Measurements on In (4d5/2, for In) yield a core-level binding energy of 16.74 eV. By experiment, one obtains for Cr (M1, for Cr) a core-level binding energy of 74 eV. By experiment, one obtains for Mg(OH)2 (Mg 2p, for Mg) a core-level binding energy of 50.3 eV. By experiment, one obtains for Xe (solid, N4 (4d3/2), frozen solid, for Xe) a core-level binding energy of 63.6 eV. By experiment, one obtains for SiO2 (film, 2p, sputtered without oxygen flow, slightly O-deficient, C 1s at 285.01 eV, for Si) a core-level binding energy of 103.79 eV. Measurements on Ce (4d3/2, for Ce) yield a core-level binding energy of 112 eV. By experiment, one obtains for Zn (3p, for Zn) a core-level binding energy of 87 eV. Measurements on YPt2Al3 (Cmmm, Al 2s, for Al) yield a core-level binding energy of 117.2 eV. By experiment, one obtains for CaCrO4 (Cr 2p, Cr6+, approximate, for Cr) a core-level binding energy of 579.7 eV. Measurements on BN (powder, hexagonal, N 1s, in unmilled Si/graphite/h-BN powder mixture, for N) yield a core-level binding energy of 398.4 eV. By experiment, one obtains for SiO2 (2p, for Si) a core-level binding energy of 103.1 eV. Measurements on C (1s, for C) yield a core-level binding energy of 284.44 eV.